As measured, Mo (annealed) is found to have a Vickers hardness of 200 kgf/mm².
TiO2 (1073 K) was studied experimentally, and its Vickers hardness equals 160 kgf/mm².
Ti0.7Nb0.3 (polycrystal, β, annealed 800 C, water quenched) was studied experimentally, and its Vickers hardness equals 145 kgf/mm².
As measured, Fe0.582Mn0.306Si0.112 (austenite) is found to have a Vickers hardness of 190 kgf/mm².
PuNi5 (P6/mmm, CaZn5 type) was studied experimentally, and its Vickers hardness equals 525 kgf/mm².
WC (hexagonal WC type, 298 K) was studied experimentally, and its Vickers hardness equals 1630 kgf/mm².
As measured, NbC is found to have a Vickers hardness of 1960 kgf/mm².
HgPb2 (I4/mmm, leadamalgam, 100 g load) was studied experimentally, and its Vickers hardness equals 12 kgf/mm².
As measured, Cr7C3 (approximate, carbide in tool steel) is found to have a Vickers hardness of 1700 kgf/mm².
As measured, Pt (polycrystal, annealed, commercial purity) is found to have a Vickers hardness of 37 kgf/mm².
As measured, Mo0.9888Ir0.0112 (186 K) is found to have a Vickers hardness of 334 kgf/mm².
CaF2 (fluorite) was studied experimentally, and its Vickers hardness equals 189 kgf/mm².
Mg2Si (Fm-3m, antifluorite) was studied experimentally, and its Vickers hardness equals 450 kgf/mm².
Si3N4 was studied experimentally, and its Vickers hardness equals 2000 kgf/mm².
Co (bulk) was studied experimentally, and its Vickers hardness equals 288 kgf/mm².
As measured, Fe0.879Si0.121 (6.5 wt% Si alloy) is found to have a Vickers hardness of 395 kgf/mm².